formula	bulk plasmon energy (experimental) [eV]
C (graphite, main low-loss peak, shifted by interband transition)	27
Be (film)	19
K	3.72
Mn	21.6
Mg (plasma radiation peak under electron bombardment, not energy loss, 293 K)	10.4
TiC (all valence electrons, small momentum transfer)	23.5
C (amorphous, film, arc-deposited amorphous diamond)	32
C (P63/mmc, lonsdaleite)	32.4
Ba	6.5
Ag (film, 100 nm thick film with hole array, beam through metal)	3.8
Ge	16.4
Mo ((110) face)	21
CdTe (film, sputtered, mixed cubic and hexagonal)	16.7
GaAs	15.7
KCl (approximate, valence electron collective excitation)	14
Al (at zero wave vector)	15